Experimental results

Task: give the experimental result for Bi0.9Zn0.1FeO3 (R3c, powder, nominal composition, Bi25FeO40 second phase present).
Answer: unit cell a = 5.578 Å, c = 13.868 Å

Q: What unit cell has been measured for Li7IN2 (F-43m, cubic)?
A: a = 10.388 Å.

Task: give the experimental result for KCNO (tetragonal, near KHF2 type, subcell, true cell probably doubled).
Answer: unit cell a = 6.07 Å, c = 7.03 Å

Q: What unit cell has been measured for Co1.2Zn0.8TiO4 (Fd-3m, ceramic, spinel)?
A: a = 8.445 Å.

Task: give the experimental result for LuNiGe (TiNiSi type).
Answer: unit cell a = 6.727 Å, b = 4.147 Å, c = 7.229 Å

Task: give the experimental result for MgAl0.2Mn1.8O4 (powder, tetragonal spinel).
Answer: unit cell c = 9.04 Å

Q: What unit cell has been measured for WN (powder, cubic)?
A: a = 4.12 Å.

Task: give the experimental result for I (A14).
Answer: unit cell a = 4.807 Å, b = 7.26 Å, c = 9.791 Å